Measured properties

[experimental] CrO3: melting point = 183 °C
[experimental] W5Si3: melting point = 2370 °C
[experimental] KMg(SO4)Cl(H2O)3 (kainite, incongruent): melting point = 85 °C
[experimental] Ba(NbO3)2: melting point = 1450 °C
[experimental] NH4H2PO4 (approximate): melting point = 190 °C
[experimental] Mg2Si (congruent): melting point = 1100 °C
[experimental] PbSe (rocksalt): melting point = 1080 °C
[experimental] Pb16Sb10S31 (orthorhombic, incongruent): melting point = 636 °C
[experimental] As (under 36 atm pressure): melting point = 817 °C
[experimental] TmI2 (hexagonal): melting point = 756 °C
[experimental] In2ZnCl4: melting point = 211 °C
[experimental] Fe4Be3(SiO4)3S (danalite): melting point = 1270 °C
[experimental] KClO3: melting point = 356 °C
[experimental] Na2TiF6 (with decomposition and volatilisation): melting point = 700 °C
[experimental] BaCoF4 (congruent): melting point = 861 °C
[experimental] TiC (face-centred cubic): melting point = 3140 °C
[experimental] AlAuTi (P63/mmc, InNi2 type, congruent): melting point = 1180 °C
[experimental] (NH4)2S5 (in sealed tube): melting point = 95 °C
[experimental] GaP (F-43m, zincblende): melting point = 1450 °C
[experimental] Li2ZnSnS4: melting point = 919 °C
[experimental] MgBr2(H2O)6 (melt decomposes): melting point = 165 °C
[experimental] Rb2S3: melting point = 210 °C
[experimental] LaSi2 (tetragonal): melting point = 1520 °C
[experimental] Ca3Al2O6 (Pa-3, cubic): melting point = 1540 °C